Laboratory data

Researchers measured Zn3N2 (298 K) and found that its heat capacity is 109.3 J/(mol K).

When CuSO4 (mean over the temperature range, 273 to 293 K) is measured, the heat capacity is 101 J/(mol K).

When NbB1.963 (zone melted, 299.72 K) is measured, the heat capacity is 48 J/(mol K).

Researchers measured Ge (historical 1886 measurement) and found that its heat capacity is 23.2 J/(mol K).

Researchers measured Ir (298.15 K) and found that its heat capacity is 25.1 J/(mol K).

When In2O3 (298 K) is measured, the heat capacity is 92.11 J/(mol K).

Researchers measured KMnO4 (298 K) and found that its heat capacity is 118 J/(mol K).

When Tm (column labelled Cv in source, 298 K) is measured, the heat capacity is 27 J/(mol K).

When Al2O3 (α, 293 K) is measured, the heat capacity is 78 J/(mol K).

Researchers measured Cd (298.15 K) and found that its heat capacity is 25.98 J/(mol K).

Researchers measured Cs2U4O12 (from fitted heat capacity equation, 298.15 K) and found that its heat capacity is 384 J/(mol K).

Researchers measured Sn (nominal value for 0-200 C) and found that its heat capacity is 27.3 J/(mol K).

Researchers measured As4O6 (octahedral, 298 K) and found that its heat capacity is 191.29 J/(mol K).

Researchers measured RuO2 (298 K) and found that its heat capacity is 56.5 J/(mol K).

When PbS (298.15 K) is measured, the heat capacity is 49.44 J/(mol K).

When SrCl2 (298 K) is measured, the heat capacity is 79.66 J/(mol K).